compound & method & Curie temperature [K] \\
\hline
Tm3Fe5O12 (Ia-3d, garnet) & experiment & 549 \\
Ni0.91W0.09 (approximate value) & experiment & 25 \\
FePd (P4/mmm, L1_0, ordered) & experiment & 728 \\
Ni2MnGa0.88Cu0.12 (polycrystal, martensite) & experiment & 340 \\
Ag2NiFeF7 (weberite type) & experiment & 103 \\
ZrFe2 & experiment & 590 \\
Gd7Pd3 & experiment & 318 \\
CuRb2Cl4(H2O)2 & experiment & 1.02 \\
ErNi2B2C (onset of weak ferromagnetism, coexisting with superconductivity) & experiment & 2.3 \\
LaFe11.57Si1.43H1.3 & experiment & 291 \\
FeVO3 (approximate; small spontaneous net moment vanishes) & experiment & 445 \\
Tb0.37Y2.63Fe5O12 (Ia-3d, garnet, approximate, ferrimagnetic ordering) & experiment & 560 \\
EuO (NaCl type) & experiment & 67 \\
Co (massive (bulk) state) & experiment & 1388 \\
TbN (Fm-3m, NaCl type) & experiment & 38 \\
LiMg0.5Mn1.5O4 (spinel) & experiment & 38 \\
ErFe1.6Mn0.4H4.10 & experiment & 180 \\
TbRh1.1Sn3.6 & experiment & 3.8 \\
Li0.41Zn0.18Fe2.41O4 & experiment & 823 \\
Ba3Zn2Fe24O41 (P63/mmc, Z-type hexaferrite) & experiment & 630 \\
Nd0.5Sr0.3Na0.2MnO3 (Pnma, orthorhombic perovskite, from Curie-Weiss extrapolation) & experiment & 292 \\
Ni1.5FeTi0.5O4 (spinel, approximate) & experiment & 565 \\
Lu6Fe23 & experiment & 492 \\
Ca2CrReO6 (double perovskite) & experiment & 360 \\